| compound | magnetic anisotropy constant [MJ/m³], measured |
|---|---|
| Fe (α, 298 K) | 0.047 |
| SrFe12O19 (powder) | 0.37 |
| Ni (K1, cubic) | -0.0055 |
| Y2Co14B (2:14:1 structure) | -0.8 |
| Sm0.10Y1.92Ca0.98Ge0.98Fe4.02O12 (film, garnet, uniaxial anisotropy of bubble film) | 0.0005 |
| Mn0.17Ni0.58Fe2.25O4 (K1, 90 K) | -0.0066 |
| Fe0.2Co0.15Ni0.65 (K1, 473 K) | -0.0001 |
| CuFe2O4 (spinel, slow cooled) | -0.006 |
| FePd (L1_0, uniaxial constant Ku, 298 K) | 1.8 |
| Co (hcp, K1, 298 K) | 0.522 |
| Fe0.940Si0.060 (K1, 298 K) | 0.0365 |
| Fe2O3 (maghemite (γ), 298 K) | -0.005 |
| Y3Fe5O12 (K1, doped with 0.17 wt% Ru and 0.13 wt% Zn, 295 K) | 0.0021 |
| Zn0.16Fe2.84O4 (K1, 90 K) | -0.0159 |
| (MnO)35(MgO)22(Fe2O3)43 (300 K) | -0.00108 |
| MnFe2O4 (spinel, K1, cubic, 290 K) | -0.004 |
| Fe2O3 (powder, γ, acicular recording particles) | -0.00464 |
| Ni (Im-3m, film, bcc, cubic term, epitaxial on GaAs(001), for GaAs(001)) | 0.04 |
| Y3Fe4.95Si0.05O12 (garnet, 293 K) | -0.000217 |
| CrO2 (powder, tetragonal, uniaxial Ku) | 0.025 |
| Au4Mn (I4/m, Ni4Mo type (ordered), uniaxial, easy axis c, at absolute zero, twinned crystal, 0 K) | 0.3 |
| Mn0.96Co0.056Fe1.97O4 (K1, 200 K) | 0.021 |
| Eu2ErGa0.7Fe4.3O12 (film, garnet, induced uniaxial Ku, [100] oriented bubble film) | 0.003 |
| Y2Fe17C3 | -0.3 |
| NiFe2O4 (Fd-3m, inverse spinel, K1, approximate, 293 K) | -0.0068 |
| Co (hexagonal, K1, 298 K) | 0.461 |
| NdFe11TiN1.5 (298 K) | 4.7 |
| Mn0.819Fe2.135O4 (200 K) | -0.00355 |
| Fe0.5Ni0.5 (K1; composition in %, 473 K) | 0.0025 |
| Fe0.157Co0.247Ni0.596 (K1; composition converted from mass %, 293 K) | -0.0026 |
| Mn0.19Ni0.17Fe2.64O4 (K1, 290 K) | -0.0059 |
| Ni (fcc, 4.2 K) | -0.1264 |